Experimental results

When Pr2Fe14B (X-ray density) is measured, the density is 7.5 g/cm³. Researchers measured Zn3Sb2 (orthorhombic) and found that its density is 6.3 g/cm³. Researchers measured B6Si and found that its density is 2.4 g/cm³. Researchers measured Eu (Im-3m, bcc) and found that its density is 5.2 g/cm³. When WP is measured, the density is 12 g/cm³. Researchers measured Ca2Zn4Fe8(PO4)9(OH)9(H2O)16 (jungite) and found that its density is 2.8 g/cm³. Researchers measured BaTiO3 (Pm-3m, cubic perovskite) and found that its density is 6 g/cm³. Researchers measured ZrSiO4 (α) and found that its density is 4.7 g/cm³.